formula, source, elastic constant C55 [GPa]
Ga (orthorhombic), experimental, 42
"Mg0.8Fe0.2SiO3 (orthorhombic pyroxene, 298 K)", experimental, 76
"FeSiO3 (ferrosilite, 298 K)", experimental, 58
"Mg1.826Fe0.162SiO4 (olivine, 298 K)", experimental, 78
"CaMgSiO4 (monticellite (olivine), 298 K)", experimental, 56